Reported measurements

| formula | formation enthalpy [kJ/mol], experimental |
|---|---|
| ErCl3 (monoclinic, 298 K) | -992.4 |